Values from experiment

Measurements on Cr2O3 (ceramic, hexagonal) yield a Knoop or Vickers hardness of 29 GPa.